Measured properties

By experiment, one obtains for Nd1.50Y0.50(WO4)3 (mean linear) a linear thermal expansion coefficient of 5.6 10⁻⁶/K.